Experimental results

Task: give the experimental result for CdSe ((10-10) face, 25 g load, indenter parallel to (12-10)).
Answer: Knoop hardness 66 kgf/mm²

Q: What Knoop hardness has been measured for C (Fd-3m, diamond)?
A: 8200 kgf/mm².

Q: What Knoop hardness has been measured for GdB6 (cubic)?
A: 2350 kgf/mm².

Q: What Knoop hardness has been measured for CaF2 (Fm-3m, fluorite)?
A: 200 kgf/mm².

Q: What Knoop hardness has been measured for NaAlSi3O8 (albite, 50 g load)?
A: 490 kgf/mm².

Task: give the experimental result for TlCl (500 g load, <110> and <100>).
Answer: Knoop hardness 13 kgf/mm²

Q: What Knoop hardness has been measured for AlN (hexagonal)?
A: 1220 kgf/mm².

Task: give the experimental result for BaWO4.
Answer: Knoop hardness 400 kgf/mm²

Q: What Knoop hardness has been measured for Al2O3 (film, gamma, crystal hardness, flame-sprayed coating with 8% porosity)?
A: 2000 kgf/mm².

Q: What Knoop hardness has been measured for Al2O3 (fused alumina)?
A: 2100 kgf/mm².

Q: What Knoop hardness has been measured for MnSe (Fm-3m, (100) face, α, NaCl type, along [0-11])?
A: 43 kgf/mm².

Q: What Knoop hardness has been measured for AlSb (25 g load, orientation-dependent)?
A: 360 kgf/mm².

Task: give the experimental result for Si (773 K).
Answer: Knoop hardness 500 kgf/mm²

Q: What Knoop hardness has been measured for CrSi2 (P6222, C40, 100 g load)?
A: 1550 kgf/mm².

Q: What Knoop hardness has been measured for CaCO3 (calcite)?
A: 100 kgf/mm².

Q: What Knoop hardness has been measured for MgO (polycrystal, hot-pressed)?
A: 640 kgf/mm².

Q: What Knoop hardness has been measured for ZnTe (F-43m)?
A: 82 kgf/mm².

Task: give the experimental result for Mo2C ((0001) face, basal plane, loads 400 to 1000 g).
Answer: Knoop hardness 1360 kgf/mm²

Task: give the experimental result for SrF2 (along [111]).
Answer: Knoop hardness 130 kgf/mm²